Reported measurements

Experiment gives LiNbO3 (quasi-shear, propagation along y, along y) a transverse speed of sound of 4.4667 km/s.
Experiment gives (Mn0.04Fe0.77Mg0.12Ca0.08)3Al2Si3O12 (Ia-3d, garnet, displacement along [010], along [100]) a transverse speed of sound of 4.55 km/s.